W (173 K) | measured | thermal conductivity 188 W/(m K)
SiO2 (quartz, in the basal plane, 373 K) | measured | thermal conductivity 4.94 W/(m K)
Yb2Zr2O7 (ceramic, fluorite, corrected to full density, 293 K) | measured | thermal conductivity 1.97 W/(m K)
MgAl2O4 (spinel, 341 K) | measured | thermal conductivity 10.9 W/(m K)